Reported measurements

[experimental] Nb3Sn (Pm-3n, polycrystal, A15, 24.8 at.% Sn): superconducting temperature = 17.9 K
[experimental] C8RbHg (stage 2 graphite intercalation compound): superconducting temperature = 1.4 K
[experimental] ZrMo2 (Laves): superconducting temperature = 0.13 K
[experimental] Pr1.85Ce0.15CuO4 (electron-doped, slightly oxygen-deficient (O4-delta, delta unspecified)): superconducting temperature = 19 K